Experimental results

Measurements on SrSe (Fm-3m, rock-salt) yield an electronic permittivity of 4.9.
By experiment, one obtains for GaAs (optical dielectric constant) an electronic permittivity of 11.
Measurements on KCl (sylvite, at optical frequencies) yield an electronic permittivity of 2.2.
Measurements on KBr yield an electronic permittivity of 2.4.
By experiment, one obtains for NaBr (Fm-3m, rock salt) an electronic permittivity of 2.6.
By experiment, one obtains for KBr (Fm-3m, NaCl structure, 290 K) an electronic permittivity of 2.4.
By experiment, one obtains for NaCl (Fm-3m, NaCl structure, square of refractive index) an electronic permittivity of 2.2.
By experiment, one obtains for AgI (P63mc, β (wurtzite)) an electronic permittivity of 4.2.
Measurements on RbI yield an electronic permittivity of 2.6.
By experiment, one obtains for MnTe (hexagonal, unpolarised light, 300 K) an electronic permittivity of 12.
Measurements on ZnSiP2 (I-42d, in the basal plane, 300 K) yield an electronic permittivity of 9.3.
Measurements on SiO2 (α-quartz) yield an electronic permittivity of 2.4.
Measurements on NaI (squared refractive index extrapolated from visible to infinite wavelength) yield an electronic permittivity of 3.
By experiment, one obtains for KI (square of refractive index, labelled sodium D line) an electronic permittivity of 2.7.
Measurements on LiBr (square of refractive index) yield an electronic permittivity of 3.2.
By experiment, one obtains for ZnTe (F-43m, zincblende) an electronic permittivity of 6.9.
Measurements on NaI yield an electronic permittivity of 3.
Measurements on ZrSiO4 (zircon, at optical frequencies, approximate) yield an electronic permittivity of 3.8.
Measurements on EuS (Fm-3m, cubic) yield an electronic permittivity of 4.9.